| Material | $E_g$ (eV) |
|---|---|
| ThB | 0 |
| Ir₃Th | 0 |
| RhTh | 0 |
| Os₃Th₇ | 0 |
| Sn₃Th | 0 |
| ThOs₃B₂ | 0 |